Values from experiment

| compound | cohesive energy [eV per atom], measured |
|---|---|
| NaCl (Fm-3m, rock-salt, relative to neutral atoms, per NaCl formula unit) | 3.2 |
| Al (sublimation energy) | 3.3 |
| Fe (heat of vaporisation to atoms) | 4.31 |
| LiF (Fm-3m, NaCl structure) | 4.26 |
| Au (heat of sublimation) | 3.92 |
| Na2O | 3.03 |
| GaAs | 3.26 |
| Li (heat of vaporization at room temperature, 298 K) | 1.6 |
| Al2O3 | 6.39 |
| Ni (extrapolated to 0 K, 0 K) | 4.44 |
| Hf (tabulated as surface binding energy, taken equal to cohesive energy) | 6.44 |
| Ti (tabulated as surface binding energy, taken equal to cohesive energy) | 4.85 |
| FeBr3 | 2.64 |
| Th | 6.29 |
| NiCl2 | 3.37 |
| Ti (heat of atomization) | 4.87 |
| Cs (0 K) | 0.83 |
| Be (hcp, 0 K) | 3.32 |
| Cr (sublimation energy) | 4.11 |
| Ge (experimental) | 3.85 |
| Ge (approximate value) | 3.9 |
| Nb (heat of sublimation to atoms) | 7.5 |
| Na (sublimation energy) | 1.1054 |
| Ag (Fm-3m, fcc) | 2.97 |
| Re (tabulated as surface binding energy, taken equal to cohesive energy) | 8.03 |
| VBr2 | 3.81 |
| TiAl (P4/mmm, L1_0) | 4.51 |
| Mg | 1.6 |
| Tl | 1.886 |
| Th (from enthalpy values) | 6.2 |
| Co (P63/mmc, hcp) | 4.43 |
| K (heat of sublimation at 0 K, 0 K) | 0.94534 |